Values from experiment

formula	density (lab-measured) [g/cm³]
InP (F-43m)	4.757
MoB2 (P6/mmm, AlB2 type, theoretical (X-ray) density)	7.78
Rb2Cr2O7	3.1
Cu3AsSe4 (sphalerite, experimental)	5.61
Ag0.82La3SnS7 (hexagonal, 298 K)	4.999
W (Pm-3n, β (A15))	19
Ca2Fe(PO4)2(H2O)4 (anapaite)	2.81
TlGaGeSe4 (orthorhombic, calculated from X-ray cell)	5.692